composition, source, ferroelectric Curie temperature [°C]
Ba0.4Na0.2NbO3 (mm2), measured, 560